## Dy3NbO7 (pyrochlore, may have defect fluorite structure; pyrochlore-cell setting)
Measured results
unit cell: a = 10.53 Å

## LaAu (FeB type)
Measured results
unit cell: a = 7.52 Å, b = 4.69 Å, c = 5.96 Å

## NaNH4SeO4(H2O)2 (phase I, orthorhombic, 298 K)
Measured results
unit cell: a = 8.4 Å, b = 13.14 Å, c = 6.29 Å

## Cr6Ga2S12 (Fd-3m, powder, spinel)
Measured results
unit cell: a = 9.89 Å